Cs₂TiI₂Br₄'s bandgap is around 1.38 eV.

What is the bandgap of Na₂Ti₆O₁₃? It is about 3.5 eV.